Values from experiment

When InP (F-43m, zinc blende, direct, low temperature) is measured, the band gap is 1.42 eV.

Researchers measured CdGeP2 (I-42d, chalcopyrite, Zn-doped, high-resistivity) and found that its band gap is 1.8 eV.

When Bi2O3 (α) is measured, the band gap is 2.85 eV.

Researchers measured Cu2O and found that its band gap is 2.16 eV.

When AgGaGe5Se12 (orthorhombic γ-phase) is measured, the band gap is 2.13 eV.

Researchers measured InAs (sphalerite) and found that its band gap is 0.4 eV.

Researchers measured BaCu2S2 (α) and found that its band gap is 2.3 eV.

Researchers measured CuCl and found that its band gap is 3.4 eV.

Researchers measured SnS2 (hexagonal) and found that its band gap is 2.3 eV.

When CdS (hexagonal, direct, 77 K) is measured, the band gap is 2.57 eV.

Researchers measured Se (rhombohedral) and found that its band gap is 1.9 eV.

When KCl is measured, the band gap is 8.2 eV.